Values from experiment

[measured] SrWO4 (I41/a, at 435.8 nm, scheelite, along c): refractive index = 1.9157
[measured] SiO2 (amorphous, film, at 632.8 nm, CVD from SiCl2H2 + N2O at 900 °C, contains some Cl): refractive index = 1.46
[measured] PbNb4O11 (at 632.8 nm, along c, 298 K): refractive index = 2.3922
[measured] SiO2 (at 193 nm, quartz, along c): refractive index = 1.6741